Laboratory data

composition	Pockels coefficient (measured) [pm/V]
RbH2AsO4 (largest reported component)	13
NH4H2PO4 (at 633 nm, r63, low frequency (audio or lower))	7.8
LiNbO3 (R3c, r33)	32
GaN (at 633 nm, r33)	1.9
SiO2 (at 633 nm, α-quartz, r41, low frequency 10 kHz, 293 K)	0.23
KH2AsO4 (I-42d, at 546 nm, tetragonal, r41, 298 K)	12
K0.465Na0.465Li0.07Nb0.93Bi0.07O3 (ceramic, effective linear coefficient r_c, poled, hot-pressed, 298 K)	160
KNbO3 (at 632.8 nm, r33, clamped, 298 K)	34
GaP (F-43m, at 633 nm, zincblende, r41)	1
LiIO3 (hexagonal, r41, 298 K)	1.4
LiNbO3 (point group 3m, r33, unclamped)	32
ZnS (at 650 nm, zincblende, r41, unclamped)	2.1
CuCl (at 540 nm, r41, clamped)	1.6
CdS (at 1150 nm, hexagonal (6mm), r33)	3.2
LiNbO3 (at 500 nm, r33)	30